Measured properties

In the laboratory, ZnS (polycrystal, cubic, 293 K) shows a Poisson's ratio of 0.31. According to lab measurements, LaF3 has a Poisson's ratio of 0.32. According to lab measurements, B2O3 (amorphous, glass) has a Poisson's ratio of 0.273. According to lab measurements, CsI (Pm-3m, CsCl type, Hill average of measured single-crystal constants, 295 K) has a Poisson's ratio of 0.254. According to lab measurements, Ce (Fm-3m, γ, fcc, 298 K) has a Poisson's ratio of 0.248. In the laboratory, Al2O3 (ceramic, Lucalox, density 3.97 g/cm3, about 99.8% dense) shows a Poisson's ratio of 0.235. According to lab measurements, CaF2 has a Poisson's ratio of 0.28. According to lab measurements, NaI (polycrystal, cubic, 293 K) has a Poisson's ratio of 0.27.